Measured properties

By experiment, one obtains for KB5O8(H2O)4 (at 600 nm, least principal value) a refractive index of 1.4211.
Measurements on Y3Al5O12 (at 1064 nm, garnet) yield a refractive index of 1.818.
By experiment, one obtains for AlP (at wavelength near the band-gap wavelength, 298 K) a refractive index of 3.
By experiment, one obtains for PbTe (film, IR) a refractive index of 5.71.
Measurements on Cu2As2O7(H2O)3 (at 589 nm, geminite, greatest principal value) yield a refractive index of 1.77.
Measurements on CaMg0.1Fe0.9Si2O6 (C2/c, at 589 nm, hedenbergite, minor Al2O3, Fe2O3 and excess MgSiO3/FeSiO3 neglected in composition; averaged over similar samples, least principal value) yield a refractive index of 1.732.
By experiment, one obtains for BaTiO3 (at 633 nm, tetragonal perovskite, along c) a refractive index of 2.33.
Measurements on Ti (film, at 2500 nm, indicative, varies with preparation) yield a refractive index of 4.57.
Measurements on CuSeO4(H2O)5 (at 589 nm, greatest principal value) yield a refractive index of 1.565.
By experiment, one obtains for CdTe (polycrystal, approximate, over main infrared transmission range) a refractive index of 2.67.
By experiment, one obtains for ZnTe (film, visible light) a refractive index of 3.2.
Measurements on Si (at 500 nm, 300 K) yield a refractive index of 4.25.
By experiment, one obtains for KH2PO4 (at 213.856 nm, tetragonal, in the basal plane) a refractive index of 1.6018.
Measurements on Ni (at 750 nm) yield a refractive index of 2.19.
By experiment, one obtains for CdSe (at 10600 nm, in the basal plane, 293 K) a refractive index of 2.43.
Measurements on Mo (at 488 nm) yield a refractive index of 3.29.